## BN (F-43m, cubic)
Measured results
Vickers hardness: 66 GPa

## HfC (fcc, load 2 kgf)
Measured results
Vickers hardness: 22 GPa

## Al2O3 (ceramic, >99.9 wt% pure)
Measured results
Vickers hardness: 19.3 GPa

## SiC (ceramic, reaction bonded, sintered)
Measured results
Vickers hardness: 25.4 GPa